Researchers measured ZnSe (stilleite) and found that its density is 5.3 g/cm³.
Researchers measured Pu (δ) and found that its density is 16 g/cm³.
Researchers measured CuFe(SO4)2(OH)(H2O)4 (guildite) and found that its density is 2.7 g/cm³.
Researchers measured Cr23C6 (cubic, theoretical (fully dense)) and found that its density is 7 g/cm³.
When FeO(OH) (lepidocrocite, specific gravity) is measured, the density is 4.1 g/cm³.
Researchers measured P2O5 (orthorhombic) and found that its density is 2.7 g/cm³.
When BiAsO4 (rooseveltite) is measured, the density is 6.9 g/cm³.
Researchers measured SiO2 (amorphous, vitreous) and found that its density is 2.2 g/cm³.
When LiAlSi2O6 (C2/c, spodumene, C-centered clinopyroxene, from unit cell) is measured, the density is 3.2 g/cm³.
When Ba6Ta2O11 (face-centered cubic) is measured, the density is 6.9 g/cm³.
When Yb2Si2O7 (C2/m, directly measured density) is measured, the density is 6 g/cm³.
Researchers measured Cs2Mn(SO4)2(H2O)6 (P21/c, Tutton salt) and found that its density is 2.8 g/cm³.